Laboratory data

AuIn2 by measurement -> Vickers hardness 49 kgf/mm²
Pt0.9582Zr0.0418 (polycrystal, solution treated and water quenched) by measurement -> Vickers hardness 223 kgf/mm²
TaB by measurement -> Vickers hardness 2200 kgf/mm²
Al2O3 (ceramic, high-purity bioceramic, >99.5% Al2O3, grain size 3-6 um) by measurement -> Vickers hardness 2300 kgf/mm²
Pd (film, electrodeposited, 10 g load) by measurement -> Vickers hardness 320 kgf/mm²
C (graphite, approximate) by measurement -> Vickers hardness 10 kgf/mm²
NaSbO3 (R-3, brizziite, 15 g load) by measurement -> Vickers hardness 57 kgf/mm²
TiN (film, HV 0.05 load, coating) by measurement -> Vickers hardness 2000 kgf/mm²
VN (Fm-3m, B1) by measurement -> Vickers hardness 1560 kgf/mm²
BeF2 (amorphous) by measurement -> Vickers hardness 200 kgf/mm²
Ca5(PO4)3(OH) (ceramic, hydroxyapatite, 95% dense, 1 kg load, sintered 1200 °C for 22 h, minor CaO) by measurement -> Vickers hardness 353 kgf/mm²
WC ((0001) face, hexagonal, 50 kg load) by measurement -> Vickers hardness 2200 kgf/mm²
Pt0.932Mn0.068 (2 wt% solute, solution-treated and water-quenched) by measurement -> Vickers hardness 102 kgf/mm²
SiC (F-43m, polycrystal, β, CVD, 1 kg load) by measurement -> Vickers hardness 2540 kgf/mm²
TiB2 (hexagonal, 298 K) by measurement -> Vickers hardness 3400 kgf/mm²
CrN by measurement -> Vickers hardness 1078 kgf/mm²